## HgTe (with CdTe, 5 K)
Measured results
size of the valence band offset: 570 meV

## InP (low temperature, 100 A single quantum well, with In0.53Ga0.47As, In0.53Ga0.47As's edge is higher)
Measured results
size of the valence band offset: 390 meV

## ZnSe (with ZnS0.12Se0.88)
Measured results
size of the valence band offset: 100 meV

## InAs (approximate, in type-II superlattice, with GaSb, 77 K)
Measured results
size of the valence band offset: 510 meV